Values from experiment

LiIO3 (r33) | experimental | Pockels coefficient 6.4 pm/V
ZnTe (at 590 nm, r41, 298 K) | experimental | Pockels coefficient 4.5 pm/V
LiTaO3 (at 633 nm, 3m, r33, clamped (high frequency)) | experimental | Pockels coefficient 36 pm/V
LiTaO3 (at 3390 nm, trigonal 3m, r33, clamped) | experimental | Pockels coefficient 27 pm/V
GaP (F-43m, at 560 nm, zincblende, r41, clamped) | experimental | Pockels coefficient -1.1 pm/V
LiTaO3 (r42) | experimental | Pockels coefficient 20 pm/V
La3Ga5.5Ta0.5O14 (r25 (r231), unclamped, 298 K) | experimental | Pockels coefficient 0.75 pm/V
ZnS (at 3390 nm, r41) | experimental | Pockels coefficient 1.4 pm/V
ZnS (at 546 nm, cubic, -43m, r41, unclamped) | experimental | Pockels coefficient 2 pm/V
ZnTe (at 690 nm, r41) | experimental | Pockels coefficient 4 pm/V
LiTaO3 (at 633 nm, r51, high frequency (radio frequency or higher)) | experimental | Pockels coefficient 20 pm/V
HgS (at 3390 nm, trigonal (32), r41, unclamped) | experimental | Pockels coefficient 2.7 pm/V
PbTiO3 (r13, clamped) | experimental | Pockels coefficient 14 pm/V
GaAs (F-43m, at 1064 nm, zincblende, r41) | experimental | Pockels coefficient 1.3 pm/V
Sr0.5Ba0.5Nb2O6 (at 633 nm, tungsten bronze, effective rc = r33-(no/ne)^3 r13, clamped) | experimental | Pockels coefficient 90 pm/V
KH2PO4 (at 633 nm, tetragonal, r63) | experimental | Pockels coefficient 11 pm/V
ZnTe (at 590 nm, cubic (-43m), r41, unclamped) | experimental | Pockels coefficient 4.5 pm/V
ZnS (F-43m, at 650 nm, sphalerite, r41) | experimental | Pockels coefficient 2.1 pm/V
LiTaO3 (at 633 nm, effective rc = r33 - (no/ne)^3 r13, unclamped) | experimental | Pockels coefficient 22 pm/V
LiNbO3 (at 630 nm, r33) | experimental | Pockels coefficient 29 pm/V
KH2PO4 (tetragonal (-42m), r63) | experimental | Pockels coefficient -10 pm/V
KNbO3 (at 632.8 nm, r51, clamped, 298 K) | experimental | Pockels coefficient 23 pm/V
CdSe (at 3390 nm, hexagonal (6mm), r13, clamped) | experimental | Pockels coefficient 1.8 pm/V
NaBrO3 (at 633 nm, r63 (= r41), adiabatic, about 10 kHz) | experimental | Pockels coefficient 0.57 pm/V
Ba2NaNb5O15 (at 633 nm, r13, clamped) | experimental | Pockels coefficient 7 pm/V
LiNbO3 (r22 = -r12 = -r61) | experimental | Pockels coefficient 3.4 pm/V
LiNbO3 (R3c, at 633 nm, lithium niobate type, r22, unclamped) | experimental | Pockels coefficient 7 pm/V
CdSe (at 3390 nm, hexagonal, 6mm, r33, unclamped) | experimental | Pockels coefficient 4.3 pm/V
LiNbO3 (r33) | experimental | Pockels coefficient 30 pm/V
LiTaO3 (r42, unclamped, 298 K) | experimental | Pockels coefficient 20 pm/V
CuCl (at 10600 nm, r41, unclamped (low frequency)) | experimental | Pockels coefficient 3.2 pm/V
BaTiO3 (at 633 nm, tetragonal, effective rc = r33-(n1/n3)^3 r13, clamped) | experimental | Pockels coefficient 19 pm/V